Experiment gives Sc (P63/mmc, α) a shear modulus of 30 GPa.
Experiments find that PbI2 (P-3m1, CdI2 type, Hill average from single-crystal constants, 298 K) has a shear modulus of 6.6 GPa.
Experiments find that Ca5(PO4)3OH (powder, apatite, natural mineral, isotropic compact, extrapolated from high pressure to full density) has a shear modulus of 44 GPa.
Experiments find that NiF2 has a shear modulus of 46 GPa.
Experiments find that HfB2 has a shear modulus of 228 GPa.
Experiment gives Be a shear modulus of 152 GPa.
Experiment gives Ti (polycrystal, annealed, commercial purity) a shear modulus of 46 GPa.
Experiment gives KAl2(AlSi3O10)(OH)2 (muscovite) a shear modulus of 32 GPa.
Experiment gives (ZrO2)0.92(Y2O3)0.08 (ceramic, cubic, extrapolated to zero porosity, exponential fit, 298 K) a shear modulus of 90 GPa.
Experiments find that FeSiO3 (Pbca, ferrosilite (orthorhombic pyroxene), isotropic average, 298 K) has a shear modulus of 52 GPa.
Experiment gives Na1.87Mg1.18Si4.94O12 (majorite garnet, 298 K) a shear modulus of 115 GPa.
Experiment gives Al5BO9 (ceramic, 99% dense) a shear modulus of 85 GPa.
Experiments find that W has a shear modulus of 150 GPa.
Experiments find that BaF2 has a shear modulus of 25 GPa.
Experiments find that Zr has a shear modulus of 33 GPa.
Experiment gives CaF2 (polycrystal, Hill average computed from single-crystal elastic constants, 298 K) a shear modulus of 43 GPa.
Experiments find that W (same in all crystal directions, 298 K) has a shear modulus of 151 GPa.
Experiment gives MgO (derived from single-crystal compliances, along [100], 298 K) a shear modulus of 155 GPa.
Experiment gives Zn (hexagonal, torsion modulus about this axis, computed from single-crystal elastic constants, in the basal plane) a shear modulus of 48 GPa.
Experiments find that SiO2 (amorphous, fused silica, Corning 7940) has a shear modulus of 31 GPa.
Experiment gives B4C (ceramic, hot pressed, 21.7 wt% C) a shear modulus of 188 GPa.
Experiment gives Cu (Voigt-Reuss-Hill average, 298 K) a shear modulus of 49 GPa.
Experiment gives ThO2 (ceramic, porosity 1.7%, density 9530 kg/m3, 1573 K) a shear modulus of 38 GPa.
Experiments find that Fe (α bcc) has a shear modulus of 82 GPa.